Measured properties

Q: What defect level above the valence band has been measured for Ge (dopant ionization energy, extrinsic photoconductor, for Cd)?
A: 0.06 eV.

Q: What defect level above the valence band has been measured for Ge (acceptor, first level of substitutional Cu, for Cu)?
A: 0.04 eV.

Q: What defect level above the valence band has been measured for Si (bistable defect, one of two levels, for Au-Ni pair)?
A: 0.48 eV.

Task: give the experimental result for Ge (for Ga).
Answer: defect level above the valence band 0.011 eV

Q: What defect level above the valence band has been measured for SiC (P63mc, 4H, boron-related D center, epitaxial layer, for B)?
A: 0.55 eV.

Task: give the experimental result for GaAs (acceptor, Cu-Li co-doped, for Cu-Li complex).
Answer: defect level above the valence band 0.11 eV

Task: give the experimental result for Si (for B-vacancy pair).
Answer: defect level above the valence band 0.32 eV

Q: What defect level above the valence band has been measured for Si (hole trap, Fe in non-ideal substitutional site, for Fe-vacancy pair)?
A: 0.5 eV.